Experimental results

According to lab measurements, Pb2P2S6 (monoclinic, alternative cell setting, a and c interchanged) has a monoclinic angle β of 91.53 °.
In the laboratory, KAl2Si3BO10(OH)2 (boromuscovite 2M1) shows a monoclinic angle β of 95.59 °.
According to lab measurements, Bi2O3 (α, monoclinic, 298 K) has a monoclinic angle β of 112.98 °.
According to lab measurements, NaSr3Al3F16 (jarlite) has a monoclinic angle β of 101.8 °.
According to lab measurements, Al4B2O9 (powder, mullite-type, monoclinic C2/m, 1323 K) has a monoclinic angle β of 90.781 °.
In the laboratory, Cs3.8Ca1.2Al6.1Si29.7O72(H2O)19 (clinoptilolite (heulandite type), Cs-exchanged) shows a monoclinic angle β of 116.36 °.
In the laboratory, Zn(NH3)3F2 shows a monoclinic angle β of 90 °.
According to lab measurements, Sr3Al2P4 (monoclinic) has a monoclinic angle β of 91.13 °.
According to lab measurements, (NH4)2(MoO2)P2O7 has a monoclinic angle β of 99.11 °.
In the laboratory, Pb2Ca6(SO4)2(OH)2Mn(Si3O9)2(H2O)4 (roeblingite) shows a monoclinic angle β of 106.7 °.
In the laboratory, CaCrF5 shows a monoclinic angle β of 115.9 °.
According to lab measurements, CaMgB6O11(H2O)11 (inderborite) has a monoclinic angle β of 90.8 °.